Reported measurements

Experiments find that Pt0.908Ru0.092 (solidus, Pt-5 wt% Ru) has a melting point of 1780 °C.
Experiment gives NiTa (incongruent) a melting point of 1570 °C.
Experiment gives PbTe (Fm-3m, halite) a melting point of 925 °C.
Experiment gives BaCuO2 (congruent, in air, approximate) a melting point of 1015 °C.
Experiments find that P2O5 has a melting point of 422 °C.
Experiment gives Ca4(PO4)2O (approximate) a melting point of 1710 °C.
Experiment gives La3Ga5.5Ta0.5O14 (langasite structure, disordered, approximate) a melting point of 1450 °C.
Experiments find that Bi2O3 (P21/c, monoclinic) has a melting point of 824 °C.
Experiments find that AgI has a melting point of 550 °C.
Experiment gives V0.57C0.43 (congruent) a melting point of 2648 °C.
Experiments find that Be2B (cubic, approximate) has a melting point of 1500 °C.
Experiment gives TlMnCl3 a melting point of 497 °C.